- Mg (from measured expansion, compressibility, heat capacity, 298 K): Grüneisen parameter (lab-measured) 1.51
- Cd (from measured expansion, compressibility, heat capacity, 298 K): Grüneisen parameter (lab-measured) 2.19
- PbTe (Fm-3m, rocksalt, temperature-independent value): Grüneisen parameter (lab-measured) 2.03
- Mg2SiO4 (Pnma, forsterite (olivine)): Grüneisen parameter (lab-measured) 1.29
- Al2O3 (R-3c, polycrystal, corundum, 298 K): Grüneisen parameter (lab-measured) 1.32
- Bi2Te3 (average over Brillouin zone): Grüneisen parameter (lab-measured) 1.6
- Fe2O3 (α): Grüneisen parameter (lab-measured) 1.99
- Ba (bcc): Grüneisen parameter (lab-measured) 0.9
- BaTiO3 (tetragonal perovskite, 293 K): Grüneisen parameter (lab-measured) 1
- KAlSi3O8 (orthoclase, at normal volume (V/V0 = 1)): Grüneisen parameter (lab-measured) 0.5
- MgAl2O4 (Fd-3m, spinel, natural, ordered, 298 K): Grüneisen parameter (lab-measured) 1.52
- MgO (Fm-3m, rock-salt, thermodynamic, from thermal expansion, compressibility and specific heat): Grüneisen parameter (lab-measured) 1.54
- Mg (hexagonal): Grüneisen parameter (lab-measured) 1.71
- PbS (polycrystal, approximate value, 340 K): Grüneisen parameter (lab-measured) 1.9
- Pb (polycrystal, lattice part, low-temperature limit): Grüneisen parameter (lab-measured) 2.7
- SrF2 (Fm-3m, fluorite, thermodynamic, from thermal expansion, compressibility and specific heat): Grüneisen parameter (lab-measured) 1.62
- Si3N4 (β, high temperature): Grüneisen parameter (lab-measured) 0.63
- LiCl: Grüneisen parameter (lab-measured) 1.81
- PbI2 (P-3m1, CdI2 type, from expansion, Hill bulk modulus and heat capacity, 298 K): Grüneisen parameter (lab-measured) 1.524
- Pt (fcc, from expansion, compressibility and heat capacity, 298 K): Grüneisen parameter (lab-measured) 2.54
- Mg (hexagonal, 298 K): Grüneisen parameter (lab-measured) 1.51
- Na: Grüneisen parameter (lab-measured) 1.2
- Kr (Fm-3m, fcc): Grüneisen parameter (lab-measured) 2.84
- W (from measured expansion, compressibility, heat capacity, 298 K): Grüneisen parameter (lab-measured) 1.62